## Na14Nb12O37(H2O)32 (Pnnm)
Measured results
density: 2.79 g/cm³

## Cu (99.9-99.95% purity)
Measured results
density: 8.96 g/cm³